{"formula": "Cd (γ)", "source": "experimental", "melting point [K]": 594}